Experimental results

In the laboratory, HoMn2O5 (Mn4+ site, helical order, for Mn, 1.5 K) shows an ordered moment of 2.9 μB.
According to lab measurements, NiSO4 (Cmcm, orthorhombic, for Ni, 4.2 K) has an ordered moment of 2.1 μB.
According to lab measurements, MgCr2O4 (for Cr, 4.2 K) has an ordered moment of 2.63 μB.
In the laboratory, NiFe2O4 (Fd-3m, inverse spinel, for Ni) shows an ordered moment of 2.22 μB.
In the laboratory, ErRhSi (Pnma, TiNiSi type, for Er) shows an ordered moment of 6.6 μB.
In the laboratory, Mn2N (Pbcn, orthorhombic, for Mn, 120 K) shows an ordered moment of 1.6 μB.
In the laboratory, Mn3Rh (for Mn, 77 K) shows an ordered moment of 3.6 μB.
According to lab measurements, TbCo2Ge2 (I4/mmm, powder, ThCr2Si2 type, for Tb, along c, 4.2 K) has an ordered moment of 8.84 μB.